Reported measurements

Measurements on ZnTe (donor, for Cl) yield a defect level below the conduction band of 20.1 meV. By experiment, one obtains for Si (donor, for P) a defect level below the conduction band of 45.5 meV. By experiment, one obtains for GaP (donor, V site, for O) a defect level below the conduction band of 897 meV. By experiment, one obtains for Hg0.69Cd0.31Te (donor, approximate, from fit to absorption spectrum, for Fe, 300 K) a defect level below the conduction band of 80 meV. By experiment, one obtains for Ge (substitutional donor, for P, 10 K) a defect level below the conduction band of 12.89 meV. Measurements on GaAs (donor, Ga site, for Sn) yield a defect level below the conduction band of 5.8 meV. Measurements on PbTe (two-electron ground state pinning the Fermi level, approximate, for Ga) yield a defect level below the conduction band of 70 meV. Measurements on Si (donor, substitutional, for Sb) yield a defect level below the conduction band of 42.7 meV. By experiment, one obtains for SiC (film, 4H, donor, shallower N level, extrapolated to zero doping, for N) a defect level below the conduction band of 70.9 meV. By experiment, one obtains for CdTe (donor, Te site, extrapolated from excited-state series, for F) a defect level below the conduction band of 13.67 meV. Measurements on Si (donor, for Bi) yield a defect level below the conduction band of 70.98 meV. Measurements on GaAs (thermal ionization of negative As vacancy, semi-insulating, under illumination, for As vacancy) yield a defect level below the conduction band of 65 meV. By experiment, one obtains for Si (donor, 1s(E) excited state, for As) a defect level below the conduction band of 31.2 meV. Measurements on Si (donor, ground state 1S (lowest valley-orbit level), for Sb) yield a defect level below the conduction band of 42.7 meV. Measurements on GaAs (film, apparent thermal emission activation energy, Se-doped MOVPE layer, for EL2) yield a defect level below the conduction band of 830 meV. Measurements on CdTe (shallow donor, for In) yield a defect level below the conduction band of 14 meV. Measurements on CdTe (donor, halogen on Te site, electron trap depth, for Br) yield a defect level below the conduction band of 26 meV. Measurements on Si (neutral donor, ionization energy, for As) yield a defect level below the conduction band of 53.51 meV. Measurements on SiC (P63mc, 6H, donor, hexagonal h site, tentative assignment, thermal emission activation energy, for V) yield a defect level below the conduction band of 1480 meV. By experiment, one obtains for SiC (6H, donor, cubic k1 site, for N) a defect level below the conduction band of 137.6 meV. By experiment, one obtains for GaAs (shallow donor, 1s ground state, for Ge) a defect level below the conduction band of 6.08 meV. Measurements on GaAs (shallow donor, approximate value, for Sn) yield a defect level below the conduction band of 5.8 meV. By experiment, one obtains for SiC (P63mc, 4H, donor, h-site, for N, 4 K) a defect level below the conduction band of 66 meV. By experiment, one obtains for GaAs (shallow donor, Ga site, 1s ground state, for Ge) a defect level below the conduction band of 5.88 meV. By experiment, one obtains for Ge (for Ni) a defect level below the conduction band of 310 meV. By experiment, one obtains for GaP (donor, P site, for Te) a defect level below the conduction band of 89 meV. By experiment, one obtains for ZnO (donor, hydrogen-oxygen vacancy centre, for H) a defect level below the conduction band of 47 meV. By experiment, one obtains for GaAs (donor, As site, for S) a defect level below the conduction band of 5.9 meV. By experiment, one obtains for GaAs (donor, for Si) a defect level below the conduction band of 5.854 meV. By experiment, one obtains for CdS (donor, S site, for F) a defect level below the conduction band of 35.1 meV. By experiment, one obtains for Ge (interstitial donor, for Li) a defect level below the conduction band of 9.89 meV. By experiment, one obtains for SiC (P63mc, 4H, acceptor, Ti3+, cubic Si site, Ti-implanted epilayer, for Ti) a defect level below the conduction band of 160 meV.